Ti3GeC2 has an energy gap of 0 eV. It is a metal.

K4GeP4S12 has an energy gap of 3.0 eV.